Reported measurements

- La2O3 (Ia-3, cubic C-type (bixbyite)): unit cell (lab-measured) a = 11.37 Å
- ErHg (Pm-3m, CsCl type, 298 K): unit cell (lab-measured) a = 3.645 Å
- Cd4SiSe6 (α, monoclinic): unit cell (lab-measured) a = 12.81 Å
- TiCr2 (P63/mmc, C36): unit cell (lab-measured) a = 4.932 Å, c = 16.001 Å
- GaAs (zincblende, 300 K): unit cell (lab-measured) a = 5.653 Å
- AgGaGe4Se10 (orthorhombic γ-phase): unit cell (lab-measured) b = 23.71 Å
- Cu1.77S (digenite (cubic, deformed fluorite), S-rich side, 298 K): unit cell (lab-measured) a = 5.554 Å
- GdTiO3 (GdFeO3 type, Pbnm setting): unit cell (lab-measured) a = 5.403 Å, b = 5.701 Å, c = 7.713 Å